Reported measurements

By experiment, one obtains for La0.992Mn0.992O3 (orthorhombic perovskite, Pbnm setting, 300 K) a unit cell of a = 5.539 Å, b = 5.607 Å, c = 7.751 Å. By experiment, one obtains for FePt (P4/mmm, CuAu type (L1_0), primitive tetragonal cell, c/a = 1.369) a unit cell of a = 2.719 Å, c = 3.722 Å. Measurements on BaTiSi3O9 (P-6c2, benitoite) yield a unit cell of a = 6.641 Å, c = 9.76 Å. By experiment, one obtains for Sm2S3 (I-43d, polycrystal, Th3P4 type, defect structure, random Sm vacancies) a unit cell of a = 8.447 Å. Measurements on P (black) yield a unit cell of a = 3.31 Å, b = 10.5 Å, c = 4.38 Å. By experiment, one obtains for CuIn3Te5 (F-43m, sphalerite) a unit cell of a = 6.16 Å. Measurements on Ni(ClO4)2(H2O)6 (H4_11 (Mg(ClO4)2(H2O)6 type), pseudo-hexagonal cell) yield a unit cell of a = 15.46 Å, c = 5.17 Å. By experiment, one obtains for Cu2GeSe3 (tetragonal, 573 K) a unit cell of a = 5.619 Å, c = 10.99 Å. By experiment, one obtains for CaDy0.5Ta0.5O3 (monoclinic perovskite) a unit cell of a = 4.03 Å, b = 4.03 Å, c = 4.03 Å. By experiment, one obtains for (NH4)3Co(NO2)6 (J2_1 or related) a unit cell of a = 10.8 Å. Measurements on Na7Fe4(PO4)(P2O7)4 yield a unit cell of a = 14.105 Å, c = 6.378 Å. Measurements on La1.5Mg0.5Ni7 (R-3m, powder, 3R (Gd2Co7 type)) yield a unit cell of a = 5.042 Å, c = 36.304 Å. By experiment, one obtains for Ru0.405Rh0.595 (ε, annealed at 1400 °C) a unit cell of a = 2.712 Å, c = 4.323 Å. Measurements on TlNO2 (Pm-3m, CsCl type) yield a unit cell of a = 4.21 Å. By experiment, one obtains for LaOF (powder, α (cubic), 1073 K) a unit cell of a = 5.85 Å. Measurements on CuCo2S4 (Fd-3m, spinel) yield a unit cell of a = 9.464 Å. By experiment, one obtains for Sr2SiO4 (α, orthorhombic) a unit cell of a = 5.674 Å, b = 7.1 Å, c = 9.748 Å. Measurements on CaHg2 (P-3m1, CeCd2 type) yield a unit cell of a = 4.894 Å, c = 3.571 Å. By experiment, one obtains for NaTl (289 K) a unit cell of a = 7.488 Å. By experiment, one obtains for Nd2(SO4)3 (monoclinic, B2/b setting, unique axis c) a unit cell of a = 21.72 Å, b = 6.904 Å, c = 6.673 Å. By experiment, one obtains for Au1.93La6Si2S14 (hexagonal, 100 K) a unit cell of a = 10.38 Å, c = 5.825 Å. By experiment, one obtains for PtSe2 (P-3m1, powder, Cd(OH)2 type, 293 K) a unit cell of a = 3.728 Å, c = 5.081 Å. By experiment, one obtains for PH4I (P4/nmm, PH4I type (B10)) a unit cell of a = 6.34 Å, c = 4.62 Å. By experiment, one obtains for Ga2O3 (β) a unit cell of b = 3 Å. Measurements on Mn2O3 (γ, tetragonal defect spinel) yield a unit cell of c = 9.44 Å. By experiment, one obtains for BaSi2 (P-3m1, high-pressure form, EuGe2 type) a unit cell of a = 4.047 Å, c = 5.33 Å. By experiment, one obtains for CuZn3 (Im-3m, δ, A2, stable 550-700 °C) a unit cell of a = 3.01 Å. Measurements on SnTe (Fm-3m, halite, 298 K) yield a unit cell of a = 6.313 Å. Measurements on Al2O3 (hexagonal) yield a unit cell of a = 4.75 Å, c = 12.99 Å. By experiment, one obtains for Yb (fcc) a unit cell of a = 5.479 Å. Measurements on Sc13C10 (Sc13C10 type, cubic, 298 K) yield a unit cell of a = 8.527 Å. By experiment, one obtains for B4C (trigonal) a unit cell of a = 5.62 Å.